YFe₄P₁₂ is a metal ($E_g$ = 0 eV).

$E_g$(FeSi) = 0.06 eV.